Laboratory data

In the laboratory, YbPd (for Yb) shows an effective paramagnetic moment of 4.3 μB.